Table 9. Band gap of some solids
Material	E_g (eV)
PbGd2Te4	0.46
lead carbonate (PbCO3)	4.4